Values from experiment

In the laboratory, FeSiO3 (Pbca, orthoferrosilite, M2 site, relative to alpha-Fe, for Fe, 298 K) shows an isomer shift of 1.13 mm/s.
In the laboratory, XeF4 (solid, against NaI(129) source, liquid helium temperature, zero within error, for Xe) shows an isomer shift of 0.1 mm/s.
In the laboratory, Sn (β, centre shift relative to SnO2 (BaSnO3), for Sn) shows an isomer shift of 2.7 mm/s.
According to lab measurements, Cs3Fe(CN)6 (against sodium nitroprusside, for Fe) has an isomer shift of 0.26 mm/s.
According to lab measurements, SbCl3 (relative to Ca121mSnO3 at 4.2 K, for Sb, 4.2 K) has an isomer shift of -14.19 mm/s.
In the laboratory, FeOOH (powder, goethite, against alpha-Fe at room temperature; mineral in coal, gamma-irradiated 1800 Gy, for Fe, 90 K) shows an isomer shift of 0.49 mm/s.
In the laboratory, YbAl3 (170Yb, relative to YbAl2, for Yb) shows an isomer shift of 0.1 mm/s.
According to lab measurements, FeOOH (lepidocrocite, relative to metallic iron; mineral in coal, for Fe, 298 K) has an isomer shift of 0.37 mm/s.
According to lab measurements, Ir (193Ir 73 keV line, against 193Os/Os source, for Ir, 4.2 K) has an isomer shift of -0.542 mm/s.
In the laboratory, Fe2.5Cr0.5Al0.5Si0.5 (relative to alpha-Fe; Fe with 8 Fe nearest neighbours (B site), for Fe, 298 K) shows an isomer shift of 0.046 mm/s.
According to lab measurements, Ru(NH3)6Cl2 (relative to ruthenium metal, for Ru) has an isomer shift of -0.72 mm/s.
According to lab measurements, Fe0.93O (wüstite, relative to Fe metal, second of two doublets, for Fe, 297 K) has an isomer shift of 0.86 mm/s.
According to lab measurements, Pb5Sn3Sb2S14 (franckeite, relative to SnO2; major component, for Sn, 80 K) has an isomer shift of 1.07 mm/s.
In the laboratory, Fe3(P2O7)2 (powder, Fe2+ site, against alpha-Fe, for Fe, 295 K) shows an isomer shift of 1.21 mm/s.
According to lab measurements, Co2Fe(CN)6 (low-spin Fe(II) site, relative to iron metal at room temperature, for Fe, 77 K) has an isomer shift of -0.01 mm/s.
According to lab measurements, Rb2FeF5 (powder, relative to iron metal at room temperature, for Fe, 150 K) has an isomer shift of 0.5 mm/s.